Values from experiment

Q: What superconducting temperature has been measured for TiC0.46?
A: 3.3 K.

Task: give the experimental result for PbMo6S8 (Chevrel).
Answer: superconducting temperature 13 K